Mo (cubic, elastic, 0 K) by measurement -> Debye temperature 474.53 K
Li (7Li isotope; from measurements near half the Debye temperature) by measurement -> Debye temperature 337 K
Sb2Se3 (Pnma, orthorhombic) by measurement -> Debye temperature 240 K
Mn (complex cubic) by measurement -> Debye temperature 380 K
Nb0.055Mo0.301Re0.187Ru0.383Rh0.074 (hcp) by measurement -> Debye temperature 467 K
La (high-temperature value, from half the Debye temperature up to it, calorimetric) by measurement -> Debye temperature 132 K
GaAs by measurement -> Debye temperature 344 K
Au (fitted from about one third of Debye temperature up to it, resistivity) by measurement -> Debye temperature 200 K